Q: What density has been measured for Zn (polycrystal, commercial, 0.08% Pb)?
A: 7.14 g/cm³.

Q: What density has been measured for Ca2BeSi2O7 (P-421m, gugiaite, X-ray density)?
A: 3.113 g/cm³.